{"formula": "CsI (for I)", "source": "experimental", "vacancy migration energy [eV]": 0.29}
{"formula": "Sn (assignment to single vacancy uncertain)", "source": "experimental", "vacancy migration energy [eV]": 0.68}
{"formula": "Ta (bcc)", "source": "experimental", "vacancy migration energy [eV]": 0.7}
{"formula": "Cu0.9Zn0.1 (α-brass, derived from 0.4 eV activation energy under 30 keV Ne bombardment, assuming vacancy-interstitial recombination)", "source": "experimental", "vacancy migration energy [eV]": 0.8}
{"formula": "Sn (self-diffusion activation energy minus vacancy formation energy)", "source": "experimental", "vacancy migration energy [eV]": 0.53}
{"formula": "CaF2 (Fm-3m, fluorite, for F)", "source": "experimental", "vacancy migration energy [eV]": 0.52}